Measured properties

- C (diamond, average over directions): Poisson's ratio (measured) 0.069
- Pr (derived from other measured elastic data): Poisson's ratio (measured) 0.3
- Cr3Si: Poisson's ratio (measured) 0.29
- SiC (ceramic, hot pressed, grade SiC-SC-1RN): Poisson's ratio (measured) 0.15
- Gd (α, 298 K): Poisson's ratio (measured) 0.26
- CeIrIn5 (tetragonal, nu_ac, stress along a, strain along c, derived from measured stiffnesses, along a, 295 K): Poisson's ratio (measured) 0.32
- Si3N4 (ceramic): Poisson's ratio (measured) 0.29
- Rh (face-centered cubic): Poisson's ratio (measured) 0.27